Values from experiment

MnO2 (pyrolusite) | experimental | density 5.234 g/cm³
SiO2 (silica-ZSM-22, microporous framework) | experimental | density 1.969 g/cm³
Ti(HPO4)2(H2O)2 (γ) | experimental | density 2.37 g/cm³
Sb2O3 (orthorhombic) | experimental | density 5.67 g/cm³
AgCl (cerargyrite, given as specific gravity) | experimental | density 5.56 g/cm³
Cu3(CO3)2(OH)2 (P21/c, azurite, specific gravity) | experimental | density 3.8 g/cm³
ZnTe (sphalerite, 300 K) | experimental | density 5.642 g/cm³
SrHCl (P4/nmm, PbClF type, 298 K) | experimental | density 3.48 g/cm³
MoS2 (molybdenite) | experimental | density 4.999 g/cm³
UAl2 (theoretical density) | experimental | density 8.14 g/cm³
Y2O3 (Ia-3, cubic) | experimental | density 5.031 g/cm³
Ag2Te (γ, cubic) | experimental | density 7.7 g/cm³
IrTe2 (P-3m1) | experimental | density 10.3 g/cm³
Ta2N (hexagonal, theoretical density) | experimental | density 15.86 g/cm³
CaF2 (Fm-3m, fluorite, U-doped, red) | experimental | density 3.18 g/cm³
Li (Im-3m, bcc, 293 K) | experimental | density 0.533 g/cm³
Ca(IO3)2 | experimental | density 4.59 g/cm³
ZrO2 (298 K) | experimental | density 5.7 g/cm³
PbTe (1161 K) | experimental | density 7.731 g/cm³
Ca3Al2(OH)12 (Ia-3d, hydrogarnet, X-ray density) | experimental | density 2.53 g/cm³
CoAsS (cobaltite) | experimental | density 6.3 g/cm³
MnO(OH)2 (amorphous) | experimental | density 2.58 g/cm³
Mg6BN5 (hexagonal, calculated from lattice parameters) | experimental | density 2.82 g/cm³
GaN (zincblende, wurtzite, 300 K) | experimental | density 6.1 g/cm³